Ce3Al is a metal (E_g = 0 eV).

The bandgap of CeFe2Ge2 is 0 eV, as it is metallic.